PbSiO3 (298 K) | experimental | formation enthalpy -1138 kJ/mol
Cs2TiCl6 | experimental | formation enthalpy -1797 kJ/mol
V2O5 (298 K) | experimental | formation enthalpy -1562 kJ/mol
FeS2 (pyrite, 298 K) | experimental | formation enthalpy -172 kJ/mol
P4O10 (298 K) | experimental | formation enthalpy -3010 kJ/mol
NaAlSiO4 (carnegieite, 298 K) | experimental | formation enthalpy -2104.3 kJ/mol
Tm2O3 | experimental | formation enthalpy -1891.3 kJ/mol
LiBr (298 K) | experimental | formation enthalpy -348.9 kJ/mol
WO2.72 (298 K) | experimental | formation enthalpy -776.23 kJ/mol
K2ZrSi3O9 (wadeite, 298 K) | experimental | formation enthalpy -4569.9 kJ/mol
PbS (298 K) | experimental | formation enthalpy -94.13 kJ/mol
Fe3O4 (298 K) | experimental | formation enthalpy -1120 kJ/mol
PrO2 | experimental | formation enthalpy -949.7 kJ/mol
CdSO4(H2O)2.67 | experimental | formation enthalpy -1729.4 kJ/mol
Mg(NO3)2(H2O)6 (298 K) | experimental | formation enthalpy -2613.3 kJ/mol
AsS (realgar (β), 298 K) | experimental | formation enthalpy -33.6 kJ/mol